Measurements on KCeF4 (β1) yield a unit cell of a = 6.51 Å, c = 3.76 Å. By experiment, one obtains for AgLi (Pm-3m, CsCl type (B2)) a unit cell of a = 3.174 Å. Measurements on U (298 K) yield a unit cell of a = 2.854 Å, b = 5.868 Å, c = 4.957 Å. Measurements on K2Ba3(P2O7)2 yield a unit cell of a = 5.583 Å, b = 9.42 Å, c = 13.915 Å.